{"formula": "CeCo12B6 (R-3m, at 2 T, 4 K)", "source": "measured", "saturation moment per atom [μB]": 0.24}
{"formula": "BiMnO3 (bulk, low temperature, per perovskite unit cell)", "source": "measured", "saturation moment per atom [μB]": 0.72}
{"formula": "BiMnO3 (film, perovskite, epitaxial film)", "source": "measured", "saturation moment per atom [μB]": 0.44}
{"formula": "CrTiF5", "source": "measured", "saturation moment per atom [μB]": 0.254}